## Fe2P (P-62m, Fe2P type)
Measured results
unit cell: a = 5.864 Å, c = 3.456 Å

## KMnF3 (monoclinic, 78 K)
Measured results
unit cell: a = 4.159 Å, b = 4.174 Å, c = 4.189 Å

## CuMgTiO4 (Fd-3m, spinel)
Measured results
unit cell: a = 8.45 Å

## Bi2Sr2CaCu2O8.168 (film, 2.3e+21 carriers per cm³, overdoped; oxygen content inferred from Tc)
Measured results
unit cell: c = 30.8 Å

## Al2Si4O10(OH)2 (pyrophyllite)
Measured results
unit cell: a = 5.15 Å, b = 8.92 Å, c = 18.59 Å

## ErAs (Fm-3m, NaCl type)
Measured results
unit cell: a = 5.743 Å

## Na2ZnGe2S6 (monoclinic)
Measured results
unit cell: c = 11.447 Å

## B4C
Measured results
unit cell: a = 5.6 Å, c = 12.1 Å